Laboratory data

## Co (P63/mmc, hcp)
Measured results
elastic constant C33: 374 GPa

## Mg0.8Fe0.2SiO3 (orthorhombic)
Measured results
elastic constant C33: 210 GPa

## GaN (P63mc, film, wurtzite, 298 K)
Measured results
elastic constant C33: 381 GPa

## Ti (P63/mmc, hcp, 873 K)
Measured results
elastic constant C33: 159 GPa

## AlN (P63mc, film, wurtzite, epitaxial, dc magnetron sputtered on (0001) Al2O3)
Measured results
elastic constant C33: 395 GPa

## SiC (P63mc, 6H)
Measured results
elastic constant C33: 560 GPa

## LiNbO3
Measured results
elastic constant C33: 244 GPa

## KH2AsO4 (I-42d, tetragonal, 293 K)
Measured results
elastic constant C33: 48 GPa

## AlN (P63mc, film, wurtzite, c-axis oriented, sputtered on Pt/Si)
Measured results
elastic constant C33: 420 GPa

## MgCO3 (R-3c, magnesite)
Measured results
elastic constant C33: 156 GPa

## SiO2 (α-quartz)
Measured results
elastic constant C33: 106 GPa

## Te
Measured results
elastic constant C33: 71 GPa

## ZrSiO4 (I41/amd, zircon)
Measured results
elastic constant C33: 490 GPa

## H2O (ice, 200 K)
Measured results
elastic constant C33: 16 GPa

## TeO2
Measured results
elastic constant C33: 106 GPa

## Ru (P63/mmc, hcp, 923 K)
Measured results
elastic constant C33: 569 GPa

## SiO2 (coesite, 298 K)
Measured results
elastic constant C33: 232 GPa

## NiSO4(H2O)6 (tetragonal)
Measured results
elastic constant C33: 29 GPa

## RbH2PO4
Measured results
elastic constant C33: 50 GPa

## CdS (P63mc, B4 (α-ZnS type), 300 K)
Measured results
elastic constant C33: 92 GPa

## KH2PO4 (tetragonal)
Measured results
elastic constant C33: 62 GPa

## ZnO (P63mc, zincite, constant electric field, 298 K)
Measured results
elastic constant C33: 210 GPa

## LiNbO3 (trigonal, 298 K)
Measured results
elastic constant C33: 245 GPa

## Zn (hexagonal)
Measured results
elastic constant C33: 64 GPa

## Zn (hexagonal, 670 K)
Measured results
elastic constant C33: 57 GPa

## GaN (hexagonal)
Measured results
elastic constant C33: 379 GPa

## C (graphite, 293 K)
Measured results
elastic constant C33: 36 GPa

## PbMoO4 (I41/a, wulfenite, 298 K)
Measured results
elastic constant C33: 95 GPa

## Al0.85Sc0.15N (film, c-axis textured film)
Measured results
elastic constant C33: 270 GPa

## ZnO (hexagonal, 298 K)
Measured results
elastic constant C33: 211 GPa

## Bi (adiabatic, 298 K)
Measured results
elastic constant C33: 38 GPa

## NH4H2PO4 (tetragonal (-42m))
Measured results
elastic constant C33: 34 GPa